Cu (Fm-3m, A1, 187.85 K) by measurement -> unit cell a = 3.61 Å
UGaFe (P-62m, Fe2P type) by measurement -> unit cell a = 6.72 Å
LiB(OH)4(H2O)6 (P3) by measurement -> unit cell a = 6.55 Å
S (β, monoclinic, 376 K) by measurement -> unit cell a = 10.92 Å, c = 10.98 Å
CsZnDySe3 (orthorhombic, 153 K) by measurement -> unit cell a = 4.13 Å, b = 15.77 Å, c = 10.91 Å
InSe (R3m, γ-3R) by measurement -> unit cell a = 4 Å, c = 24.95 Å
Pd (polycrystal) by measurement -> unit cell a = 3.89 Å
LaBa2Cu3O6.04 (P4/mmm, tetragonal, 10 K) by measurement -> unit cell a = 3.92 Å, c = 11.85 Å
UO (Fm-3m, NaCl type, 298 K) by measurement -> unit cell a = 4.93 Å
Cr2MnO4 (spinel) by measurement -> unit cell a = 8.45 Å
LaO(OH) (diaspore type, Pbnm setting) by measurement -> unit cell a = 4.92 Å, b = 11.3 Å, c = 3.44 Å
Rb2Pd3S4 (monoclinic, Cs2Pd3S4 type) by measurement -> unit cell a = 6.22 Å, b = 13.32 Å, c = 6.12 Å